According to lab measurements, Ni4.77As2 (at 580 nm, orcelite, polished section) has a reflectance of 51.8 %.
In the laboratory, Ir (at 1060 nm) shows a reflectance of 80 %.